Measurements on Al2O3 (R-3c, ceramic, corundum, 298 to 373 K) yield a linear thermal expansion coefficient of 5.9 10⁻⁶/K.